Reported measurements

formula & method & thermal conductivity [W/(m K)] \\
\hline
SiC (ceramic, α, ceramic of density 3.14 g/cm3, 873 K) & experiment & 49 \\
Y1.94Yb0.06O3 (3 mol% Yb-doped) & experiment & 7.4 \\
S (orthorhombic, 298 K) & experiment & 0.269 \\
Mg1.8Fe0.2SiO4 (olivine, 1073 K) & experiment & 2.69 \\
YBa2Cu3O7 (melt-textured, along c, 90 K) & experiment & 3.2 \\
ThO2 (373 K) & experiment & 10.2 \\
MgO (ceramic, rough value, 1473 K) & experiment & 5.8 \\
Al2O3 (ceramic, 3-7% porosity, 1273 K) & experiment & 5.86 \\
Se (gray, in the basal plane, 300 K) & experiment & 1.31 \\
SiO2 (quartz, in the basal plane, 195 K) & experiment & 10.08 \\
Al2O3 (sapphire, 1000 K) & experiment & 10.6 \\
Cu (cubic close-packed, 300 K) & experiment & 400 \\
LiYb0.05Y0.95F4 (along a, 150 K) & experiment & 7.6 \\
Pb (fcc, 293 K) & experiment & 33 \\
Ag (1073 K) & experiment & 368 \\
LaGdZr2O7 (ceramic, corrected for porosity, 873 K) & experiment & 1.4 \\
Na (solid at its melting point) & experiment & 120 \\
Y2O3 (1000 K) & experiment & 4.5 \\
Nb0.44V0.44Ta0.12CoSb (F-43m, polycrystal, half-Heusler, hot pressed, contains nanoinclusions, 298 K) & experiment & 3.3 \\
BN (adamantine, 298 K) & experiment & 760 \\
TiO2 (P42/mnm, rutile, along a) & experiment & 9.3 \\
Ni (300 K) & experiment & 90.4 \\
Co (600 K) & experiment & 67.4 \\
ZrC (ceramic) & experiment & 27 \\
SiO2 (amorphous, film, sputtered, density 2220 kg/m3, 298 K) & experiment & 0.95 \\
Si3N4 (ceramic, purity above 97%, typical catalogue value, 673 K) & experiment & 17 \\
CaGdAlO4 (I4/mmm, K2NiF4 type, Yb-doped laser crystal) & experiment & 6.9 \\
C (film, diamond, CVD diamond) & experiment & 400 \\
LaB6 (Pm-3m, CaB6 type) & experiment & 47.3 \\
SiO2 (quartz, along c, 83 K) & experiment & 49 \\
Si3N4 (ceramic, hot-pressed, with sintering aids) & experiment & 30 \\
Mo5Si3 (14.2% bound Si, 293 K) & experiment & 21.8 \\